| Crystal | Band gap (eV) |
|---|---|
| Ag2BaSiS4 | 2.2 |
| BaCuTeF | 2.3 |